Experimental results

formula, source, effective paramagnetic moment [μB]
"Ag5Fe3F14 (powder, for Fe)", lab-measured, 5.56
"Yb2(SO4)3(H2O)8 (mean moment at 300 K, for Yb, 300 K)", lab-measured, 4.538
"CrK(SO4)2(H2O)12 (from Curie constant, for Cr)", lab-measured, 3.86
DyBa2Cu3O7 (for Dy), lab-measured, 10.6
"Tm (for Tm, 298 K)", lab-measured, 7.61
"NdAlO3 (Curie-Weiss fit 80-300 K, for Nd)", lab-measured, 3.62
"Cr(CN)3 (for Cr, 298 K)", lab-measured, 3.9
"CeCu2Si2 (I4/mmm, ThCr2Si2 type, Curie-Weiss fit above 150 K, for Ce)", lab-measured, 2.68
"MoCl3 (for Mo, 290 K)", lab-measured, 0.67
"GdBa2Cu3O7.08 (orthorhombic, as grown in O2, for Gd)", lab-measured, 7.75
"Mn(NO3)2 (from susceptibility between 90 and 294 K, for Mn)", lab-measured, 5.48
MnCl2 (for Mn), lab-measured, 5.73
"YCo3B2 (P6/mmm, Curie-Weiss fit above about 300 K, for Co)", lab-measured, 1.34
"K2Cu(SO4)2(H2O)6 (parallel component, anisotropic, for Cu, along parallel to tetragonal axis of Cu complex, 300 K)", lab-measured, 2.15
HoAl1.76Ni0.24 (for Ho), lab-measured, 11.5
FeSO4(H2O)6 (for Fe), lab-measured, 4.91
K3Cr(CN)6 (for Cr), lab-measured, 3.8
"GdRhPb (P-62m, ZrNiAl type, Curie-Weiss fit above 50 K, 0.1 T, for Gd, along c)", lab-measured, 8.04
"NiO (from Curie constant above Néel temperature, for Ni)", lab-measured, 4.6
"CePtSi2 (one approximate value quoted for all Ni fractions up to 0.4, for Ce)", lab-measured, 2.5
"UBi (Fm-3m, NaCl type, for U)", lab-measured, 4.06
GdIr2Si2 (for Gd), lab-measured, 7.96
"Mn0.005Au0.995 (spin-glass alloy, clusters may enhance moment, for Mn)", lab-measured, 7
Gd2O3 (for Gd), lab-measured, 7.8